For Cr5Si3, the forbidden gap is zero.

For ZrSi, the forbidden gap is zero.